Values from experiment

formula, source, refractive index
"KCl (Fm-3m, at 10000 nm, sylvite, relative to air, 293 K)", lab-measured, 1.5
"TiO2 (P42/mnm, at 589 nm, rutile, greatest principal value)", lab-measured, 2.9
"SiO2 (amorphous, film, at 827 nm, at about 1.5 eV)", lab-measured, 1.5
"Al (film, at 650 nm, vacuum-evaporated, 1961 high-purity film)", lab-measured, 1.3
"ZnO (P63mc, at 399.92 nm, wurtzite, near absorption edge, along c, 4.2 K)", lab-measured, 2.2
"Cu2(OH)(AsO4) (at 589 nm, olivenite, greatest principal value)", lab-measured, 1.9
"InP (film, at 1550 nm)", lab-measured, 3.2
"(CaO)4(Al2O3)(H2O)13 (at 589 nm, β, in the basal plane)", lab-measured, 1.5
"AlN (ceramic, at 1.763e+06 nm, at 170 GHz, commercial ceramic)", lab-measured, 2.9
"H2O (at 7000 nm, ice, 150 K)", lab-measured, 1.2
"Cu (at 632.8 nm, 298 K)", lab-measured, 0.27
"CaSnOSiO4 (at 589 nm, middle principal value)", lab-measured, 1.8
"Pb2OSO4 (at 589 nm, greatest principal value)", lab-measured, 2
"SiO2 (at 589 nm, coesite, mean refractive index of birefringent crystal)", lab-measured, 1.6
"NiSO4(H2O)7 (at 486 nm, orthorhombic, greatest principal value)", lab-measured, 1.5
"LiNbO3 (at 4300 nm, in the basal plane)", lab-measured, 2.1